Reported measurements

Mn2O3 (α) | lab-measured | Néel temperature 80 K
URu2Si2 (tiny-moment order, primary order parameter possibly non-magnetic (hidden order)) | lab-measured | Néel temperature 17.5 K
NiI2(NH3)6 | lab-measured | Néel temperature 0.31 K
TmCrO3 (perovskite) | lab-measured | Néel temperature 124 K
Co3O4 | lab-measured | Néel temperature 33 K
MnS (P63mc, wurtzite (B4), approximate) | lab-measured | Néel temperature 100 K
Fe0.6Al0.4 (approximate) | lab-measured | Néel temperature 27 K
MnZn3 (α) | lab-measured | Néel temperature 155 K
La2CoO4 (Cmce, orthorhombic) | lab-measured | Néel temperature 275 K
Mn(ReO4)2 | lab-measured | Néel temperature 3.1 K
Cr0.832Re0.168 | lab-measured | Néel temperature 428 K
ZnCr2Se4 (spinel) | lab-measured | Néel temperature 20 K